According to lab measurements, Lu2Ni10B5 (298 K) has a unit cell of a = 17.504 Å, b = 8.887 Å, c = 9.418 Å. According to lab measurements, Cu2BaGeS4 (trigonal) has a unit cell of a = 6.209 Å. According to lab measurements, GdCoB4 (298 K) has a unit cell of b = 11.56 Å. In the laboratory, Co21Cr2B6 (Fm-3m, Cr23C6 type (tau)) shows a unit cell of a = 10.471 Å. In the laboratory, ZrH (γ (fct)) shows a unit cell of a = 4.59 Å, c = 4.97 Å. According to lab measurements, Cu2S (low-temperature orthorhombic, 298 K) has a unit cell of a = 11.9 Å, b = 27.28 Å, c = 13.41 Å. According to lab measurements, Zr(HPO4)2(H2O) (α-ZrP, monoclinic layered) has a unit cell of a = 9.097 Å. In the laboratory, SnSO4 (orthorhombic) shows a unit cell of b = 5.319 Å. According to lab measurements, NSSbF6 (293 K) has a unit cell of a = 13.999 Å, b = 8.363 Å, c = 10.468 Å. In the laboratory, Ba(Gd0.5Nb0.5)O3 ((NH4)3FeF6 type ordered perovskite) shows a unit cell of a = 8.496 Å. According to lab measurements, UGaCo (P-62m, Fe2P type, 298 K) has a unit cell of c = 3.937 Å. In the laboratory, Ce0.78Cu0.64(Cu0.68In0.32)12 (Fm-3c, powder, NaZn13 type) shows a unit cell of a = 12.482 Å.